Reported measurements

CaS2O6(H2O)4 (at 656 nm, in the basal plane) | experimental | refractive index 1.5
ZnSe (F-43m, zincblende) | experimental | refractive index 2.4